Q: What unit cell has been measured for Yb4Bi3?
A: a = 9.572 Å.